Measured properties

[experimental] NaAlSi2O6(H2O) (analcime, approximate): density = 2.2 g/cm³
[experimental] KXeO3F (Pna21, calculated from X-ray cell): density = 3.8 g/cm³
[experimental] CsCdGdSe3 (orthorhombic, X-ray density, 153 K): density = 5.6 g/cm³
[experimental] NiFe2O4 (Fd-3m, trevorite): density = 5.3 g/cm³
[experimental] Pb5(VO4)3Cl (P63/m, vanadinite): density = 6.9 g/cm³
[experimental] NaHSO4 (triclinic, given as specific gravity): density = 2.4 g/cm³
[experimental] C (Fd-3m, diamond, specific gravity, synthetic): density = 3.5 g/cm³
[experimental] FeWO4: density = 7.5 g/cm³
[experimental] Fe (200 K): density = 7.9 g/cm³
[experimental] NaI (Fm-3m, NaCl type, 293 K): density = 3.7 g/cm³
[experimental] Ti (α, hcp, 293 K): density = 4.5 g/cm³
[experimental] Cu3AsS4 (enargite, specific gravity): density = 4.5 g/cm³
[experimental] Nb3Al (Pm-3n, A15): density = 7.3 g/cm³
[experimental] Sb2S3 (Pnma, stibnite, specific gravity of mineral): density = 4.6 g/cm³
[experimental] Ca5Si6O16(OH)2(H2O)7 (Fdd2, 14 Å tobermorite, plombièrite-4O (MDO1)): density = 2.3 g/cm³
[experimental] V3N (hexagonal): density = 6 g/cm³
[experimental] SiO2 (amorphous, film, grown in 1 atm steam at 900 C): density = 2.2 g/cm³
[experimental] YScO3 (perovskite, from unit-cell volume): density = 4.9 g/cm³
[experimental] Ca2Sn (273 K): density = 3.5 g/cm³
[experimental] As (R-3m, α, rhombohedral, 298 K): density = 5.8 g/cm³
[experimental] GeO2 (amorphous): density = 3.6 g/cm³
[experimental] HgS (P3121, cinnabar): density = 8.2 g/cm³
[experimental] Cs2Ga6Ge3Te14 (trigonal, X-ray density): density = 5.3 g/cm³
[experimental] SiO2 (middle tridymite (hexagonal), phase stable at 117-163 C): density = 2.2 g/cm³
[experimental] Ce (298 K): density = 6.8 g/cm³
[experimental] DyAlSi (I41/amd, powder, α-ThSi2 type, X-ray density): density = 5.9 g/cm³
[experimental] K2B4O7(H2O)4 (orthorhombic, given as specific gravity): density = 1.9 g/cm³
[experimental] Te (hexagonal, P3121 or P3221, 298 K): density = 6.2 g/cm³
[experimental] Cu3TbS3 (P-3, trigonal): density = 5.9 g/cm³
[experimental] K3Co(NO2)6(H2O)1.5 (cubic, 298 K): density = 2.6 g/cm³
[experimental] (H3O)Ti2B(PO4)4(H2O) (tetragonal, calculated from X-ray cell): density = 2.6 g/cm³
[experimental] AlPO4 (berlinite, hexagonal): density = 2.6 g/cm³